Researchers measured Cs4SnS4(H2O)3 (orthorhombic, calculated from X-ray cell) and found that its density is 3.556 g/cm³.

When LiI (Fm-3m, NaCl structure, X-ray density, 298 K) is measured, the density is 4.061 g/cm³.

When Ce2Si2O7 (P21/c, powder, type G (pseudo-orthorhombic, P21/n)) is measured, the density is 4.84 g/cm³.

When Sm (298 K) is measured, the density is 7.522 g/cm³.

When PtP2 is measured, the density is 9.245 g/cm³.

Researchers measured Ba0.995Ce0.005Ti0.99875O3 (P4mm, ceramic, tetragonal perovskite, X-ray density, spark plasma sintered, 298 K) and found that its density is 6.014 g/cm³.

Researchers measured Cu5Pb2(UO2)2(SeO3)6(OH)6(H2O)2 (P-1, demesmaekerite, calculated from X-ray cell) and found that its density is 5.42 g/cm³.

When Sn3O(OH)2Cl2 (abhurite, X-ray density) is measured, the density is 4.34 g/cm³.

Researchers measured U(SiO4)0.4(OH)2.4 (I41/amd, coffinite, zircon type, calculated from X-ray cell) and found that its density is 6.9 g/cm³.

When Eu3O4Br is measured, the density is 6.799 g/cm³.

Researchers measured KLaSiS4 (monoclinic, from X-ray cell) and found that its density is 3.127 g/cm³.

When Dy2S3 (δ) is measured, the density is 5.91 g/cm³.

Researchers measured Ba and found that its density is 3.66 g/cm³.

When K2Ca(CO3)2 (fairchildite) is measured, the density is 2.446 g/cm³.

Researchers measured SnO2 (tetragonal, hexagonal or orthorhombic) and found that its density is 6.95 g/cm³.

Researchers measured ICl2SbCl6 (tetragonal, X-ray density) and found that its density is 3 g/cm³.

Researchers measured Zn2(PO4)(OH) (P-1, tarbuttite, calculated from X-ray cell) and found that its density is 4.11 g/cm³.

Researchers measured Na12(AlO2)12(SiO2)12(H2O)27 (zeolite A, hydrated zeolite) and found that its density is 1.99 g/cm³.

When BaCa(CO3)2 (paralstonite) is measured, the density is 3.75 g/cm³.

When (NH4)2SiF6 (Fm-3m, cryptohalite, synthetic) is measured, the density is 2.011 g/cm³.

Researchers measured H3PMo12O40(H2O)28 and found that its density is 2.53 g/cm³.

Researchers measured NiO (298 K) and found that its density is 6.72 g/cm³.

Researchers measured Nb (near STP) and found that its density is 8.61 g/cm³.

Researchers measured BeI2 (298 K) and found that its density is 4.3 g/cm³.

When CaMgFe(PO4)2(OH)(H2O)4 (Pbca, segelerite, measured specific gravity) is measured, the density is 2.67 g/cm³.

Researchers measured LiAlSi2O6 (alpha spodumene) and found that its density is 3.1 g/cm³.

Researchers measured Ni (Fm-3m, calculated from cell) and found that its density is 8.91 g/cm³.

Researchers measured Ca(NO3)2(H2O)4 (P21/c, nitrocalcite) and found that its density is 1.9 g/cm³.

Researchers measured Na2AlSi3O8(OH) (P-1, ussingite, measured specific gravity) and found that its density is 2.48 g/cm³.

Researchers measured Ir3Si5 (P21/c, monoclinic) and found that its density is 10.17 g/cm³.

Researchers measured YBa2(Cu0.975Zn0.025)3O7 (Pmmm) and found that its density is 6.39 g/cm³.

Researchers measured (NH4)2SO4 (mascagnite, specific gravity of mineral, 298 K) and found that its density is 1.768 g/cm³.